{"formula": "Ni (fcc)", "source": "lab-measured", "Young's modulus [GPa]": 193}
{"formula": "W (fibre, along its axis)", "source": "lab-measured", "Young's modulus [GPa]": 410}
{"formula": "Zn (298 K)", "source": "lab-measured", "Young's modulus [GPa]": 105}
{"formula": "Si3N4 (ceramic, fully dense)", "source": "lab-measured", "Young's modulus [GPa]": 317}
{"formula": "Al2O3 (ceramic, 99.7 wt.% purity)", "source": "lab-measured", "Young's modulus [GPa]": 390}
{"formula": "MgO (polycrystal, hot-pressed, specimen density 3.574 g/cm3, edgewise flexural mode, 298 K)", "source": "lab-measured", "Young's modulus [GPa]": 308}
{"formula": "Si3N4 (ceramic, hot pressed, typical value)", "source": "lab-measured", "Young's modulus [GPa]": 310}
{"formula": "Fe (polycrystal, drawn rod)", "source": "lab-measured", "Young's modulus [GPa]": 213}
{"formula": "WC (ceramic, hot pressed, 298 K)", "source": "lab-measured", "Young's modulus [GPa]": 727}
{"formula": "Fe (soft, 293 K)", "source": "lab-measured", "Young's modulus [GPa]": 211}
{"formula": "Ti (P63/mmc, hcp)", "source": "lab-measured", "Young's modulus [GPa]": 120}
{"formula": "W0.95Ta0.05 (polycrystal, indentation modulus, unimplanted, 200-300 nm depth)", "source": "lab-measured", "Young's modulus [GPa]": 418}
{"formula": "MgO (polycrystal, random orientation)", "source": "lab-measured", "Young's modulus [GPa]": 311}
{"formula": "Ce0.85Fe3.5Co0.5Sb12 (skutterudite, p-type)", "source": "lab-measured", "Young's modulus [GPa]": 133}
{"formula": "SiO2 (amorphous, continuous fibre, along its axis)", "source": "lab-measured", "Young's modulus [GPa]": 72}
{"formula": "SiC (polycrystal, CVD, over 99.99% dense)", "source": "lab-measured", "Young's modulus [GPa]": 440}
{"formula": "W (bcc)", "source": "lab-measured", "Young's modulus [GPa]": 407}
{"formula": "CaSO4(H2O)2 (gypsum, maximum over directions, along 21.9 deg to the principal axis)", "source": "lab-measured", "Young's modulus [GPa]": 87}
{"formula": "Ni (fcc, commercial purity)", "source": "lab-measured", "Young's modulus [GPa]": 205}
{"formula": "SiC (ceramic, commercial sintered SiC (SSiC))", "source": "lab-measured", "Young's modulus [GPa]": 430}
{"formula": "Au (Fm-3m, fcc)", "source": "lab-measured", "Young's modulus [GPa]": 71}
{"formula": "Pu (α)", "source": "lab-measured", "Young's modulus [GPa]": 89}
{"formula": "Ag (commercial purity, 298 K)", "source": "lab-measured", "Young's modulus [GPa]": 74}
{"formula": "H2O (polycrystal, ice, dynamic, fresh-water ice, T is air temperature, 264 K)", "source": "lab-measured", "Young's modulus [GPa]": 9.3}